Laboratory data

According to lab measurements, LiAlSi4O10 (at 589 nm, petalite, natural crystal, middle principal value) has a refractive index of 1.512.
In the laboratory, NaMnSi2O6 (C2/c, at 589 nm, namansilite (pyroxene), natural mineral, middle principal value) shows a refractive index of 1.795.
In the laboratory, SiO (film, representative value for 1-8 um) shows a refractive index of 1.7.
According to lab measurements, CaPb3Al2Si10O27(H2O)3 (P-31c, at 589 nm, wickenburgite, in the basal plane) has a refractive index of 1.692.
In the laboratory, KAl3Si3O10(OH)2 (at 589 nm, muscovite, least principal value) shows a refractive index of 1.563.
According to lab measurements, Fe2(SO4)3(H2O)10 (P-1, at 589 nm, quenstedtite, middle principal value) has a refractive index of 1.566.
In the laboratory, Cs2SeO4 (at 434 nm, least principal value) shows a refractive index of 1.6138.
In the laboratory, SnS2 (at 589 nm, middle principal value) shows a refractive index of 2.85.